Values from experiment

As measured, Si (self-diffusion, for Si) is found to have an activation energy of diffusion of 5.13 eV.
Si (average value for dopant diffusion, for P) was studied experimentally, and its activation energy of diffusion equals 3.62 eV.
As measured, Cu3Sb (ordered A3B structure, bcc when disordered, for Cu) is found to have an activation energy of diffusion of 0.31 eV.
Si (intrinsic, for B) was studied experimentally, and its activation energy of diffusion equals 3.46 eV.
As measured, Be (for Cu, along c, 973 to 1273 K) is found to have an activation energy of diffusion of 2.1465 eV.
Si (neutral vacancy component, for Sb) was studied experimentally, and its activation energy of diffusion equals 3.65 eV.
Si (apparent activation energy, for S) was studied experimentally, and its activation energy of diffusion equals 2.2 eV.
Ti (P63/mmc, hcp, for H) was studied experimentally, and its activation energy of diffusion equals 0.54 eV.